{"formula": "AgAuTe4 (sylvanite, incongruent)", "source": "lab-measured", "melting point [°C]": 354}
{"formula": "GeH4 (triple point)", "source": "lab-measured", "melting point [°C]": -165.98}
{"formula": "MoAl", "source": "lab-measured", "melting point [°C]": 1700}
{"formula": "TiN (face centered cubic)", "source": "lab-measured", "melting point [°C]": 2950}